Values from experiment

By experiment, one obtains for W (291 K) a thermal conductivity of 146 W/(m K).
By experiment, one obtains for Al2O3 (sapphire, synthetic, 200 K) a thermal conductivity of 82 W/(m K).
Measurements on Ge (1000 K) yield a thermal conductivity of 17.4 W/(m K).
By experiment, one obtains for Cu0.706Zn0.294 (α (fcc), 70-30 brass by weight, 293 K) a thermal conductivity of 120 W/(m K).
By experiment, one obtains for AlN (ceramic, >99.5% pure, Ca impurity) a thermal conductivity of 140 W/(m K).
By experiment, one obtains for C (pyrolytic graphite, in the basal plane, 273 K) a thermal conductivity of 2130 W/(m K).
By experiment, one obtains for MgAl2O4 (spinel, single crystal or low-porosity sintered, 673 K) a thermal conductivity of 10 W/(m K).
Measurements on Al6Si2O13 (mullite, 373 K) yield a thermal conductivity of 4.94 W/(m K).
By experiment, one obtains for H2O (ice I) a thermal conductivity of 2.1 W/(m K).
Measurements on I (orthorhombic, 297.6 K) yield a thermal conductivity of 0.421 W/(m K).
By experiment, one obtains for Co (highest-purity specimen, 500 K) a thermal conductivity of 70 W/(m K).
By experiment, one obtains for Cu (electrotechnical grade, 293 K) a thermal conductivity of 394 W/(m K).
By experiment, one obtains for AlN (ceramic, 97.9% dense, no additives, sintered 5 GPa 1400 C 50 min) a thermal conductivity of 67.9 W/(m K).
By experiment, one obtains for Tl0.1Co4Sb12 (filled skutterudite, 298 K) a thermal conductivity of 4 W/(m K).
Measurements on Tc (polycrystal, hexagonal, 298 K) yield a thermal conductivity of 49.8 W/(m K).
By experiment, one obtains for U0.8Pu0.2O2 (Fm-3m, fluorite, 95% dense, 298 K) a thermal conductivity of 7.82 W/(m K).
By experiment, one obtains for Y3Al5O12 (YAG) a thermal conductivity of 10 W/(m K).
By experiment, one obtains for W (bcc, 773 K) a thermal conductivity of 130 W/(m K).
By experiment, one obtains for Si3N4 (ceramic, hot-pressed, porosity below 0.19%, 773 K) a thermal conductivity of 18 W/(m K).
By experiment, one obtains for Pb (200 K) a thermal conductivity of 35.46 W/(m K).
By experiment, one obtains for Sb2Te3 (Pb doped, along c, 298 K) a thermal conductivity of 2.4 W/(m K).
Measurements on Fe (pure, 273 K) yield a thermal conductivity of 73 W/(m K).
By experiment, one obtains for AlN (ceramic, 298 to 573 K) a thermal conductivity of 140 W/(m K).
By experiment, one obtains for Cu (electrolytic, pure, 273 K) a thermal conductivity of 395.42 W/(m K).